According to lab measurements, Hf has a work function of 3.93 eV.

According to lab measurements, Fe (α) has a work function of 4.63 eV.

In the laboratory, Rh shows a work function of 4.92 eV.

According to lab measurements, Fe (average of literature values) has a work function of 4.44 eV.

In the laboratory, Ta (body-centered cubic) shows a work function of 4.12 eV.

According to lab measurements, Lu has a work function of 3.3 eV.

According to lab measurements, Pt (Richardson plot value) has a work function of 5.3 eV.

In the laboratory, MoS2 (effective work function of 2D material layer, surface not stated clean) shows a work function of 4.85 eV.

According to lab measurements, W ((112) face, bcc) has a work function of 4.69 eV.

According to lab measurements, W ((411) face, recrystallized drawn wire, 298 K) has a work function of 4.4 eV.

According to lab measurements, B (approximate) has a work function of 4.6 eV.

In the laboratory, Ni (film, evaporated, disordered state) shows a work function of 4.63 eV.

According to lab measurements, Sn (γ, hexagonal, above about 200 C transition) has a work function of 4.28 eV.

In the laboratory, Dy2O3 (effective thermionic work function at T, 1850 K) shows a work function of 3 eV.

According to lab measurements, LaB6 (thermionic electron source) has a work function of 2.4 eV.

According to lab measurements, Si (Fd-3m, diamond) has a work function of 5.05 eV.

According to lab measurements, LaB6 (average value) has a work function of 2.7 eV.

According to lab measurements, Sm (film, thin film evaporated on polymer, value stabilized at higher coverage) has a work function of 2.6 eV.

According to lab measurements, ZnO (film, doped with 0.2 at.% F, ALD film) has a work function of 4.63 eV.

According to lab measurements, Ru (P63/mmc, hcp) has a work function of 4.73 eV.

According to lab measurements, ZrB2 has a work function of 3.6 eV.

According to lab measurements, Ga (Cmce, α-Ga) has a work function of 4.35 eV.

According to lab measurements, La (thermionic) has a work function of 3.3 eV.

According to lab measurements, LaB6 ((110) face, Richardson work function, 1200 to 1700 K) has a work function of 2.74 eV.